Band gap
- Ga0.25Al0.75As: 2.0 eV
- NiAs: 0 eV